Experiment gives Na4GeSe4 (orthorhombic) a unit cell of a = 28.52 Å, b = 9.45 Å, c = 7.13 Å. Experiments find that RbBi3S5 (Pmnn setting) has a unit cell of a = 4.16 Å, b = 12.9 Å, c = 18.47 Å. Experiments find that La2S3 (I-43d, γ, Th3P4-defect structure) has a unit cell of a = 8.73 Å. Experiment gives ZnPS3 (monoclinic) a unit cell of a = 5.97 Å. Experiments find that GaSe (R3m, γ) has a unit cell of a = 3.75 Å, c = 23.92 Å. Experiment gives U (α (A20), 293 K) a unit cell of a = 2.86 Å, b = 5.88 Å, c = 4.96 Å. Experiment gives Ba0.9Sr0.1TiO3 (ceramic, tetragonal perovskite, 298 K) a unit cell of a = 3.98 Å, c = 4.01 Å. Experiment gives ZnI2 (P42/nmc, HgI2 type (C13), tetragonal) a unit cell of c = 11.8 Å. Experiment gives YOCl (P4/nmm, PbFCl type) a unit cell of a = 3.89 Å, c = 6.59 Å. Experiment gives Mg3(PO4)2(H2O)22 (polymorph II) a unit cell of a = 6.94 Å, b = 6.93 Å, c = 16.13 Å. Experiments find that La0.67Ba0.22Sr0.11FeO3 (powder, orthorhombic perovskite, 298 K) has a unit cell of a = 5.55 Å, b = 7.86 Å, c = 5.54 Å. Experiments find that FeSb2 (marcasite type) has a unit cell of a = 3.19 Å, b = 5.84 Å, c = 6.53 Å.